Experimental results

Mn3Al2Si3O12 (Ia-3d, garnet, 298 K) was studied experimentally, and its unit cell equals a = 11.62 Å.

As measured, CsFeF4 (I-4c2, β) is found to have a unit cell of a = 12.49 Å, c = 13.27 Å.

Cu3PSe4 (powder, enargite type) was studied experimentally, and its unit cell equals a = 7.7 Å, b = 6.7 Å, c = 6.4 Å.

As measured, BaTiO3 (P4mm, tetragonal, 298 K) is found to have a unit cell of a = 3.99 Å, c = 4.03 Å.